| formula | second-harmonic coefficient [pm/V], experimental |
|---|---|
| LiNbO3 (at 1313 nm, d31, doped with 1% MgO) | 3.2 |